Laboratory data

According to lab measurements, AlI3 has a melting point of 190 °C. In the laboratory, NiAs shows a melting point of 968 °C. In the laboratory, Cu2GeSe3 (congruent) shows a melting point of 780 °C. According to lab measurements, B4C has a melting point of 2440 °C. In the laboratory, Ni3Si (β3 (GePt3 type), incongruent) shows a melting point of 1170 °C. According to lab measurements, NbC (Fm-3m, NaCl type) has a melting point of 3600 °C. According to lab measurements, Te (hexagonal) has a melting point of 449.51 °C. According to lab measurements, K (bcc) has a melting point of 63 °C. In the laboratory, Li2SO4 (anhydrous salt) shows a melting point of 877 °C. According to lab measurements, CrCl3(H2O)6 (violet, [Cr(H2O)6]Cl3, rhombohedral) has a melting point of 90 °C. According to lab measurements, Na2MoO4 has a melting point of 698 °C. In the laboratory, Pb4Gd2Te7 (incongruent) shows a melting point of 850 °C.